| Compound | E_g (eV) |
|---|---|
| SrZnSnS4 | 2.83 |
| SnTe | 0.18 |